Laboratory data

## Tl (100 K)
Experimental results
density: 12040 kg/m³